Laboratory data

Nb (specific gravity relative to water, 298 K) | measured | density 8.6 g/cm³
Cu2MnIn (Heusler) | measured | density 8.24 g/cm³
Be3N2 (Mn2O3 type) | measured | density 2.7 g/cm³
Cu (polycrystal, pipe material, given as specific gravity, 294 K) | measured | density 8.94 g/cm³
Pu5Pt3 (P63/mcm, Mn5Si3 type, X-ray density) | measured | density 15.57 g/cm³
Ag0.904Cd0.096 | measured | density 10.3 g/cm³
GeO2 (P3121, low quartz, 298 K) | measured | density 4.228 g/cm³
Mn3B4 | measured | density 5.983 g/cm³
Ni73.8P26.2 (amorphous) | measured | density 7.73 g/cm³
CaNb2O6 | measured | density 4.72 g/cm³
OsO2 (P42/mnm, rutile) | measured | density 11.44 g/cm³
Pt2FeCu (tulameenite, calculated from lattice constants) | measured | density 15.6 g/cm³
Al (commercial purity, grade L1) | measured | density 2.7 g/cm³
(NH4)3F(MoO(O2)F4) (Pbca) | measured | density 2.17 g/cm³
Pb6As2O7Cl4 (heliophyllite, calculated from X-ray cell) | measured | density 7.33 g/cm³
Cu2SiS3 (low-temperature) | measured | density 3.63 g/cm³